Measurements on Al (average, building-material grade) yield a linear thermal expansion coefficient of 23 10⁻⁶/K. Measurements on Ti2AlN (211 MAX phase, along a) yield a linear thermal expansion coefficient of 10.6 10⁻⁶/K. Measurements on EuB6 (cubic) yield a linear thermal expansion coefficient of 6.84 10⁻⁶/K. By experiment, one obtains for Au0.398Pt0.602 (composition converted from wt%, 373 K) a linear thermal expansion coefficient of 9.3 10⁻⁶/K. Measurements on PrB4 (300 to 1300 K) yield a linear thermal expansion coefficient of 5 10⁻⁶/K. By experiment, one obtains for BaTiO3 (tetragonal, in the basal plane, 293 K) a linear thermal expansion coefficient of 15.7 10⁻⁶/K. By experiment, one obtains for Y3Fe4.7Al0.3O12 (polycrystal, 623 K) a linear thermal expansion coefficient of 10 10⁻⁶/K. By experiment, one obtains for Pt (800 K) a linear thermal expansion coefficient of 10.2 10⁻⁶/K.